## VO2 (298 K)
Experimental results
formation enthalpy: -715.5 kJ/mol

## IrO2 (tetragonal, 298 K)
Experimental results
formation enthalpy: -249.4 kJ/mol

## Mg3N2 (298 K)
Experimental results
formation enthalpy: -460.66 kJ/mol

## FeCl2 (298.15 K)
Experimental results
formation enthalpy: -340.67 kJ/mol

## MgS (298 K)
Experimental results
formation enthalpy: -351.6 kJ/mol

## Pb5Bi6Se14 (298 K)
Experimental results
formation enthalpy: -1028 kJ/mol

## WO3 (298 K)
Experimental results
formation enthalpy: -844.3 kJ/mol

## MnO2 (298 K)
Experimental results
formation enthalpy: -521.26 kJ/mol

## TiO2 (298 K)
Experimental results
formation enthalpy: -944.7 kJ/mol

## MgSO4(H2O)1 (monoclinic, 298 K)
Experimental results
formation enthalpy: -1610 kJ/mol

## CF0.597 ((C2F)n-type graphite fluoride, 298 K)
Experimental results
formation enthalpy: -101.74 kJ/mol

## Li0.69UO3 (δ, 298.15 K)
Experimental results
formation enthalpy: -1434.5 kJ/mol

## CaH2
Experimental results
formation enthalpy: -192.5 kJ/mol

## CrO3
Experimental results
formation enthalpy: -590.4 kJ/mol

## CoAl2O4 (298 K)
Experimental results
formation enthalpy: -1947 kJ/mol

## CaMg(CO3)2 (R-3, dolomite, assessed for consistency with phase equilibria, 298 K)
Experimental results
formation enthalpy: -2325.2 kJ/mol